Reported measurements

## BaB6 (film, from Richardson plot, thick coating)
Lab-measured results
work function: 3.5 eV

## Gd2O3 (apparent, from Richardson plot)
Lab-measured results
work function: 2.6 eV

## ZnO (film, film grown by atomic layer deposition)
Lab-measured results
work function: 4.8 eV

## GaAs (heavily p-doped, vacuum-cleaved surface)
Lab-measured results
work function: 4.7 eV

## Al (value at 0 K)
Lab-measured results
work function: 4.2 eV

## Pb
Lab-measured results
work function: 3.9 eV

## Sr (fcc)
Lab-measured results
work function: 2.6 eV

## SrB6 (cubic, effective thermionic (Richardson) work function)
Lab-measured results
work function: 2.7 eV

## W ((10 9 1) face, stepped vicinal surface, 2300 K)
Lab-measured results
work function: 5.1 eV

## Cu
Lab-measured results
work function: 4.5 eV

## Pt
Lab-measured results
work function: 5.3 eV

## TiO2 (before formation of surface defects)
Lab-measured results
work function: 5.5 eV

## W (film, deposited at 77 K, annealed at 438 K)
Lab-measured results
work function: 4.6 eV

## Tc (polycrystal)
Lab-measured results
work function: 4.6 eV

## Zr (mean of literature values)
Lab-measured results
work function: 3.9 eV

## Al (film, evaporated in ultra-high vacuum)
Lab-measured results
work function: 4.2 eV

## TbB6 (conflicting value; 2.99 eV found on well-indexed samples)
Lab-measured results
work function: 3.3 eV

## Ir ((100) face, (1x1) surface)
Lab-measured results
work function: 6.2 eV

## Ta (Richardson constant b)
Lab-measured results
work function: 4.1 eV

## Ni ((111) face)
Lab-measured results
work function: 5.2 eV

## LaB6
Lab-measured results
work function: 2.9 eV

## PrB6
Lab-measured results
work function: 3.4 eV

## Si (Fd-3m, diamond, 300 K)
Lab-measured results
work function: 4.8 eV

## Si (approximate, said to be independent of doping)
Lab-measured results
work function: 4.8 eV